The valence and conduction bands of K₄Ce₂Ta₁₀O₃₀ are separated by 2.3 eV.

Na₂KSb (Eg = 1.0 eV) is a semiconductor.